Measured properties

Q: What linear thermal expansion coefficient has been measured for Ru (along c, 150 K)?
A: 5.89 10⁻⁶/K.

Q: What linear thermal expansion coefficient has been measured for NbC (NaCl type, 273 to 773 K)?
A: 6 10⁻⁶/K.

Q: What linear thermal expansion coefficient has been measured for Pt (273 to 773 K)?
A: 9.5 10⁻⁶/K.

Task: give the experimental result for KGd(WO4)2 (Yb-doped, along b).
Answer: linear thermal expansion coefficient 2.83 10⁻⁶/K

Q: What linear thermal expansion coefficient has been measured for Mo (100 K)?
A: 3 10⁻⁶/K.

Task: give the experimental result for S (rhombic, 200 K).
Answer: linear thermal expansion coefficient 57 10⁻⁶/K

Task: give the experimental result for SiC (300 to 1072 K).
Answer: linear thermal expansion coefficient 3.5 10⁻⁶/K

Q: What linear thermal expansion coefficient has been measured for SiC (ceramic, sintered, 300 to 1260 K)?
A: 4.5 10⁻⁶/K.

Q: What linear thermal expansion coefficient has been measured for H2O (ice, 100 K)?
A: 12.7 10⁻⁶/K.

Task: give the experimental result for Ga2O3 (β, along [010], 298 K).
Answer: linear thermal expansion coefficient 1.68 10⁻⁶/K

Task: give the experimental result for FeB (approximate, up to about 100 C).
Answer: linear thermal expansion coefficient 9.5 10⁻⁶/K

Task: give the experimental result for Mn3Ga0.9Sn0.1N (ceramic, antiperovskite, negative-expansion range, spark plasma sintered, 279 to 338 K).
Answer: linear thermal expansion coefficient -27.5 10⁻⁶/K

Task: give the experimental result for Zr5Si3 (approximate, read from graph, 473 to 1273 K).
Answer: linear thermal expansion coefficient 7.2 10⁻⁶/K

Q: What linear thermal expansion coefficient has been measured for Zn (along a, 500 K)?
A: 17.8 10⁻⁶/K.

Task: give the experimental result for Hf (mean over range, 293 to 473 K).
Answer: linear thermal expansion coefficient 6.4 10⁻⁶/K

Task: give the experimental result for Ca(Mg0.85Al0.15)(Si1.70Al0.30)O6 (augite).
Answer: linear thermal expansion coefficient 9 10⁻⁶/K

Task: give the experimental result for Cr3C2 (300 to 873 K).
Answer: linear thermal expansion coefficient 8 10⁻⁶/K

Q: What linear thermal expansion coefficient has been measured for CaWO4 (along a, 80 to 300 K)?
A: 7.9 10⁻⁶/K.

Q: What linear thermal expansion coefficient has been measured for Pu (Im-3m, ε (bcc))?
A: 36.5 10⁻⁶/K.

Task: give the experimental result for Nb (Im-3m, bcc, 273 to 373 K).
Answer: linear thermal expansion coefficient 7 10⁻⁶/K

Q: What linear thermal expansion coefficient has been measured for HfO2 (297 to 811 K)?
A: 6.19 10⁻⁶/K.

Q: What linear thermal expansion coefficient has been measured for AlN (hexagonal)?
A: 5.8 10⁻⁶/K.

Q: What linear thermal expansion coefficient has been measured for Na (Im-3m, bcc, 273 K)?
A: 68.93 10⁻⁶/K.

Q: What linear thermal expansion coefficient has been measured for Ti (polycrystal, isostatically pressed and sintered powder, 95-98% dense, 773 K)?
A: 9.59 10⁻⁶/K.

Task: give the experimental result for MgSiO3 (enstatite, 373 to 473 K).
Answer: linear thermal expansion coefficient 7.8 10⁻⁶/K

Q: What linear thermal expansion coefficient has been measured for Ti (polycrystal, commercially pure, Grade 2, 293 to 408 K)?
A: 9.7 10⁻⁶/K.

Q: What linear thermal expansion coefficient has been measured for Mo (803 K)?
A: 5.7 10⁻⁶/K.

Task: give the experimental result for LiI (200 to 300 K).
Answer: linear thermal expansion coefficient 55.7 10⁻⁶/K

Q: What linear thermal expansion coefficient has been measured for Ti (commercial purity, 294 to 373 K)?
A: 8.46 10⁻⁶/K.

Task: give the experimental result for Al2O3 (ceramic, ceramic of density 3800 kg/m3).
Answer: linear thermal expansion coefficient 9 10⁻⁶/K

Task: give the experimental result for TiO2 (P42/mnm, rutile, in the basal plane, 313 K).
Answer: linear thermal expansion coefficient 7.14 10⁻⁶/K

Task: give the experimental result for Y3Fe5O12 (Ia-3d, garnet).
Answer: linear thermal expansion coefficient 10.4 10⁻⁶/K